Measured properties

compound & method & Néel temperature [K] \\
\hline
NdMn2Ge1.6Si0.4 (I4/mmm, polycrystal, ThCr2Si2 type, approximate; intralayer Mn antiferromagnetic ordering, paramagnetic above) & experiment & 430 \\
SmPd3S4 (polycrystal, NaPt3O4 type) & experiment & 2.5 \\
DyVO4 (zircon type, orthorhombically distorted below 14 K, approximate) & experiment & 3 \\
Mn3B4 & experiment & 413 \\
Fe3(PO4)2(H2O)8 (vivianite) & experiment & 9 \\
Nd0.5Sr0.5MnO3 (approximate; first-order transition from ferromagnetic to charge-ordered antiferromagnetic state) & experiment & 150 \\
CaCu3Pt4O12 (quadruple perovskite, approximate) & experiment & 50 \\
EuFe2As2 (I4/mmm, ThCr2Si2 type, FeAs-layer magnetic/structural transition, RRR = 7) & experiment & 190 \\
Nd (P63/mmc, α-dcph, incommensurate) & experiment & 19.9 \\
URu2Si2 (approximate, spin density wave transition) & experiment & 17 \\
CuCl2(H2O)2 (approximate) & experiment & 4 \\
SeNiO3 (Pnma, orthorhombic perovskite) & experiment & 98 \\
V2O3 (R-3c, first-order transition) & experiment & 161 \\
Cr (bcc, first-order transition, incommensurate spin density wave) & experiment & 312 \\
Ru(NH3)5Cl3 & experiment & 0.525 \\
PrBa2Cu3O7 (ordering of Pr moments, approximate) & experiment & 17 \\
VSe0.90 (approximate) & experiment & 300 \\
(NH3)KRb2C60 (approximate) & experiment & 76 \\
TbB4 (P4/mbm, UB4 type, grown from Al flux) & experiment & 44.7 \\
MnS (β) & experiment & 110 \\
MgCr2O4 (approximate) & experiment & 10 \\
CeSb (Fm-3m, NaCl structure, paramagnetic to antiferroparamagnetic phase; type-IA AFM below 8 K) & experiment & 16 \\
Fe2O3 (R-3c, hematite, weakly ferromagnetic (canted) above Morin transition) & experiment & 955 \\
YbMnO3 (hexagonal) & experiment & 90 \\